Measured properties

compound & method & unit cell \\
\hline
Na2GeO3 (orthorhombic) & experiment & a = 6.22 Å, b = 10.87 Å, c = 4.92 Å \\
Sr(Cu0.33Sb0.67)O3 (tetragonal perovskite) & experiment & a = 7.84 Å, c = 8.19 Å \\
Dy & experiment & a = 3.59 Å, c = 5.66 Å \\
ZrC (face-centred cubic) & experiment & a = 4.69 Å \\
HoCo2B2 (I4/mmm, ThCr2Si2 type) & experiment & a = 3.55 Å, c = 9.25 Å \\
BF3(H2O)2 (BaSO4 type) & experiment & a = 8.7 Å, b = 5.6 Å, c = 7.3 Å \\
Sr4NiMn2O9 (P321) & experiment & a = 9.6 Å, c = 7.76 Å \\
Cu0.9833In0.0167 (303 K) & experiment & a = 3.63 Å \\